Reported measurements

## Sc
Lab-measured results
density: 2.985 g/cm³

## Cs (approximate)
Lab-measured results
density: 1.93 g/cm³

## Sm6MnGe2S14 (hexagonal, X-ray density)
Lab-measured results
density: 5.162 g/cm³

## BiOCl (amorphous, 288 K)
Lab-measured results
density: 7.72 g/cm³